Energy gap
- Rh4Sc5Si10: 0 eV
- RhAs2: 1.15 eV